## LaScO3 (film, epitaxial film)
Lab-measured results
unit cell: c = 8.06 Å

## YOF (R-3m, β, rhombohedral)
Lab-measured results
unit cell: a = 3.826 Å, c = 18.966 Å

## Ca2Fe2O5 (orthorhombic)
Lab-measured results
unit cell: a = 5.598 Å, b = 14.769 Å, c = 5.425 Å

## MnNaPO4 (maricite type, Pmnb setting, hydrothermal synthesis)
Lab-measured results
unit cell: a = 6.904 Å, b = 9.088 Å, c = 5.113 Å

## BaOs4P12 (Im-3, powder, filled skutterudite, 298 K)
Lab-measured results
unit cell: a = 8.124 Å

## TaSe2 (P63/mmc, 2H (C27))
Lab-measured results
unit cell: a = 3.436 Å

## Nd1.845Ce0.155CuO4 (I4/mmm, T'-type)
Lab-measured results
unit cell: a = 3.947 Å, c = 12.078 Å

## Tb4.25Co2.75B6 (R-3m, 298 K)
Lab-measured results
unit cell: a = 5.401 Å, c = 23.34 Å

## YBa2Cu2.79Al0.21O6.91 (tetragonal 1-2-3)
Lab-measured results
unit cell: a = 3.862 Å, c = 11.673 Å

## In2O3 (Ia-3, C-rare earth, 298 K)
Lab-measured results
unit cell: a = 10.117 Å

## Tb0.5Eu0.5MnO3 (powder, orthorhombic perovskite, Pbnm)
Lab-measured results
unit cell: a = 5.32 Å, b = 5.856 Å, c = 7.424 Å

## Ag0.886In0.114 (powder, 311 K)
Lab-measured results
unit cell: a = 4.125 Å